Laboratory data

composition	cohesive energy (experimental) [kJ/mol]
Tm (enthalpy of atomisation at 298.15 K, 298.15 K)	232.2